Reported measurements

Experiments find that Pb3(CO3)2(OH)2 (powder, pigment, given as specific gravity) has a density of 6.7 g/cm³. Experiment gives SiC (whisker) a density of 3.18 g/cm³. Experiment gives Li2Cr2O7(H2O)2 (C2/c, X-ray density) a density of 2.32 g/cm³. Experiment gives WS2 (tungstenite, hexagonal, 283 K) a density of 7.5 g/cm³.